Values from experiment

In the laboratory, VSi2 (hexagonal) shows a unit cell of a = 4.573 Å.
In the laboratory, Tl0.75Pb0.25Sr2CaCu2O7 shows a unit cell of a = 3.804 Å, c = 12.165 Å.
In the laboratory, Ag2Se (powder, β, orthorhombic, as milled, with 7 mol% Ag present) shows a unit cell of a = 4.335 Å, b = 7.067 Å, c = 7.772 Å.
According to lab measurements, LaMnO3 (orthorhombic, Pbnm setting) has a unit cell of a = 5.537 Å, b = 5.747 Å, c = 7.693 Å.
According to lab measurements, Zr0.786Y0.214O1.89 (Fm-3m, cubic fluorite, 298 K) has a unit cell of a = 5.138 Å.
According to lab measurements, H3PO4 (monoclinic, 298 K) has a unit cell of a = 5.78 Å.
In the laboratory, Sm3Co3Ga (W3CoB3 type) shows a unit cell of a = 4.183 Å, b = 10.19 Å, c = 13.19 Å.
According to lab measurements, MoPt2 (MoPt2 type) has a unit cell of a = 2.75 Å, b = 8.24 Å, c = 3.92 Å.
According to lab measurements, Na3B3O5(OH)2 has a unit cell of a = 8.923 Å, b = 7.152 Å, c = 9.548 Å.
In the laboratory, Ta2O5 (β, orthorhombic) shows a unit cell of a = 6.2 Å, b = 3.66 Å, c = 3.89 Å.
According to lab measurements, Mn5Zn21 (γ-brass) has a unit cell of a = 9.16 Å.
In the laboratory, Rb2(VO)3(P2O7)2 shows a unit cell of a = 17.502 Å, b = 7.292 Å, c = 11.399 Å.
According to lab measurements, Li2BaGeSe4 (tetragonal) has a unit cell of a = 6.979 Å, c = 8.303 Å.
According to lab measurements, HgI2 (P42/nmc, C13 type) has a unit cell of a = 4.37 Å, c = 12.38 Å.
According to lab measurements, Er2CoGa8 (P4/mmm, Ho2CoGa8 type) has a unit cell of a = 4.195 Å, c = 10.96 Å.
According to lab measurements, (UO2)(HSeO3)2(H2O) (C2/c setting) has a unit cell of a = 9.924 Å, b = 12.546 Å, c = 6.324 Å.
In the laboratory, MnFe2O4 (spinel, 293 K) shows a unit cell of a = 8.5 Å.
According to lab measurements, Ti0.984C0.016 (P63/mmc, α, 298 K) has a unit cell of a = 2.955 Å.
In the laboratory, Ca (Fm-3m, α, fcc, 298 K) shows a unit cell of a = 5.571 Å.
In the laboratory, Co2Sc (Fd-3m, MgCu2 type) shows a unit cell of a = 6.928 Å.
According to lab measurements, KAl(H2O)6(SO4)2(H2O)5 (kalinite) has a unit cell of a = 19.92 Å, b = 9.27 Å, c = 8.304 Å.
In the laboratory, Na12Al12Si12O48(H2O)27 (powder, zeolite A) shows a unit cell of a = 12.32 Å.
In the laboratory, TlCoSe2 (hexagonal) shows a unit cell of a = 3.747 Å, c = 22.772 Å.
According to lab measurements, Ti4AlN3 (P63/mmc, hexagonal) has a unit cell of a = 2.991 Å, c = 23.4 Å.